Experimental results

[measured] AgI: melting point = 556.8 °C
[measured] P4O10: melting point = 426 °C
[measured] SrPb (incongruent (peritectic)): melting point = 900 °C
[measured] MgSiO3 (protoenstatite, incongruent, to forsterite + liquid): melting point = 1557 °C
[measured] CsNO3: melting point = 409 °C
[measured] VF3 (hexagonal): melting point = 1395 °C
[measured] TiC (face-centred cubic): melting point = 3150 °C
[measured] Li2S: melting point = 1372 °C
[measured] CdTe: melting point = 1098 °C
[measured] WC: melting point = 2976 °C
[measured] TaB2 (melting or dissociation, not distinguished): melting point = 3100 °C
[measured] TiCl4(POCl3): melting point = 110 °C
[measured] Ga2S (incongruent): melting point = 960 °C
[measured] WC (average value): melting point = 2870 °C
[measured] InAs (F-43m, zincblende, under 0.33 atm pressure): melting point = 943 °C
[measured] Sr2Se3 (incongruent): melting point = 910 °C
[measured] U2AlCo3 (P63/mmc, MgZn2 type, incongruent, peritectic): melting point = 990 °C
[measured] SnSb2Te4 (incongruent): melting point = 595 °C
[measured] SOF4: melting point = -99.6 °C
[measured] PtSn: melting point = 1280 °C
[measured] AlSb (congruent): melting point = 1070 °C
[measured] HfO2 (fluorite): melting point = 2812 °C
[measured] Ca(NO3)2(H2O)3: melting point = 51 °C
[measured] SbI3 (hexagonal): melting point = 170 °C